Values from experiment

Measurements on Ba0.07K0.45Bi0.47TiO3 (ceramic, perovskite, 298 K) yield a piezoelectric coefficient d33 of 140 pC/N.
Measurements on Pb(In0.5Nb0.5)0.65Ti0.35O3 ((001)-cut, starting composition, along [001]) yield a piezoelectric coefficient d33 of 2000 pC/N.
By experiment, one obtains for Bi0.48Na0.44K0.04Ba0.04TiO3 (ceramic, 001-textured 96%, NaNbO3 template) a piezoelectric coefficient d33 of 185 pC/N.
Measurements on PbZn0.1Nb0.2Zr0.329Ti0.371O3 (ceramic, perovskite, poled ceramic, 0.65 um grain size) yield a piezoelectric coefficient d33 of 380 pC/N.
By experiment, one obtains for K0.5Na0.5NbO3 (ceramic, 99.4% dense) a piezoelectric coefficient d33 of 119 pC/N.
Measurements on BaTiO3 (ceramic, poled ceramic, type A) yield a piezoelectric coefficient d33 of 190 pC/N.
By experiment, one obtains for PbTiO3 (ceramic, 298 K) a piezoelectric coefficient d33 of 51 pC/N.
By experiment, one obtains for ((K0.5Na0.5)NbO3)0.92(BaZrO3)0.06((Bi0.5Li0.5)TiO3)0.02 (ceramic, 001-textured, F001 88%) a piezoelectric coefficient d33 of 271 pC/N.
By experiment, one obtains for K0.53Na0.47NbO3 (flux grown) a piezoelectric coefficient d33 of 110 pC/N.
By experiment, one obtains for Pb0.93La0.07Zr0.65Ti0.35O3 (ceramic) a piezoelectric coefficient d33 of 400 pC/N.
Measurements on Bi0.925Sm0.075FeO3 (ceramic, rhombohedral) yield a piezoelectric coefficient d33 of 45 pC/N.
Measurements on Pb3ZnNb2O9 ([001]c poled, engineered multidomain, domain size about 1 um, along [001]) yield a piezoelectric coefficient d33 of 1100 pC/N.
Measurements on PbZr0.8Ti0.2O3 (film, random orientation, film on substrate) yield a piezoelectric coefficient d33 of 64 pC/N.
Measurements on AgGaGe2S2Se4 (effective coefficient, 302 K) yield a piezoelectric coefficient d33 of 15.7 pC/N.
By experiment, one obtains for BaHf0.05Ti0.95O3 (ceramic) a piezoelectric coefficient d33 of 305 pC/N.
By experiment, one obtains for BaTiO3 (ceramic, sintered, made by direct writing) a piezoelectric coefficient d33 of 200 pC/N.
Measurements on Na0.44Bi0.47K0.03Ba0.06TiO3 (ceramic, perovskite, rhombohedral and tetragonal coexisting, poled, BaTiO3 added as nanowires, 96.74% dense, 298 K) yield a piezoelectric coefficient d33 of 192 pC/N.
By experiment, one obtains for Bi0.51Na0.49Sc0.02Ti0.98O3 (ceramic) a piezoelectric coefficient d33 of 74.7 pC/N.
By experiment, one obtains for LiNbO3 (inverse effect, typical value) a piezoelectric coefficient d33 of 7.5 pC/N.
By experiment, one obtains for Pb0.6Bi0.4Ti0.75Zn0.15Fe0.1O3 (ceramic, tetragonal perovskite, approximate, poled at 180 C and 7 kV/mm) a piezoelectric coefficient d33 of 2 pC/N.
By experiment, one obtains for Pb(Ti0.46Zr0.54)O3 (ceramic, perovskite, rhombohedral, poled) a piezoelectric coefficient d33 of 152 pC/N.
By experiment, one obtains for ZnO (bulk) a piezoelectric coefficient d33 of 9.93 pC/N.
By experiment, one obtains for K0.5Na0.5Ta0.05Nb0.95O3 (ceramic, doped with 0.4 mol% Fe, 93% dense, poled at 3 kV/mm, 298 K) a piezoelectric coefficient d33 of 130 pC/N.
Measurements on (Li0.04K0.44Na0.52)(Nb0.85Ta0.15)O3 (ceramic, perovskite) yield a piezoelectric coefficient d33 of 200 pC/N.
By experiment, one obtains for BaTiO3 (ceramic, tetragonal, approximate value) a piezoelectric coefficient d33 of 190 pC/N.
By experiment, one obtains for Pb(Mg0.3333Nb0.6667)0.67Ti0.33O3 a piezoelectric coefficient d33 of 2200 pC/N.
By experiment, one obtains for PbZr0.535Ti0.465O3 (ceramic, poled, near morphotropic phase boundary) a piezoelectric coefficient d33 of 200 pC/N.
Measurements on ZnO (6mm, 298 K) yield a piezoelectric coefficient d33 of 10.6 pC/N.
Measurements on PbTiO3 (ceramic, doped with 4 at% Nb) yield a piezoelectric coefficient d33 of 40 pC/N.
Measurements on SrBi2Nb2O9 (ceramic, poled ceramic) yield a piezoelectric coefficient d33 of 10 pC/N.
By experiment, one obtains for Pb((Zn0.3333Nb0.6667)0.5(Zr0.47Ti0.53)0.5)O3 (ceramic, perovskite, coexisting tetragonal and rhombohedral phases) a piezoelectric coefficient d33 of 425 pC/N.
By experiment, one obtains for Na0.5K0.5NbO3 (ceramic) a piezoelectric coefficient d33 of 127 pC/N.